## Zr (polycrystal, β, for Zr, 1373 to 1773 K)
Lab-measured results
activation energy of diffusion: 30 kcal/mol

## Pb0.9Bi0.1 (for Pb)
Lab-measured results
activation energy of diffusion: 28 kcal/mol

## Na (for Na)
Lab-measured results
activation energy of diffusion: 10 kcal/mol

## Cr (polycrystal, for C)
Lab-measured results
activation energy of diffusion: 26 kcal/mol

## Pr (polycrystal, β, for Ho)
Lab-measured results
activation energy of diffusion: 26 kcal/mol

## Cd (P63/mmc, hcp, for Cd, 400 to 582 K)
Lab-measured results
activation energy of diffusion: 19 kcal/mol

## Fe (polycrystal, for C, 223 to 423 K)
Lab-measured results
activation energy of diffusion: 20 kcal/mol

## Cu (for Cu)
Lab-measured results
activation energy of diffusion: 47 kcal/mol

## Zr (α, for O, 563 to 923 K)
Lab-measured results
activation energy of diffusion: 44 kcal/mol

## Fe (for Fe, 1337 to 1666 K)
Lab-measured results
activation energy of diffusion: 64 kcal/mol

## Tm2O3 (chemical diffusion, oxidation of substoichiometric oxide in air, for O)
Lab-measured results
activation energy of diffusion: 46 kcal/mol

## Zr (Im-3m, β, bcc, for Zr)
Lab-measured results
activation energy of diffusion: 27 kcal/mol

## Pb (high temperature, infinite dilution, for Cu)
Lab-measured results
activation energy of diffusion: 8 kcal/mol

## K (polycrystal, for Na, 273 to 335 K)
Lab-measured results
activation energy of diffusion: 7.5 kcal/mol

## Fe0.764Al0.236 (polycrystal, for Fe)
Lab-measured results
activation energy of diffusion: 62 kcal/mol

## Si (for Al, 1323 to 1673 K)
Lab-measured results
activation energy of diffusion: 77 kcal/mol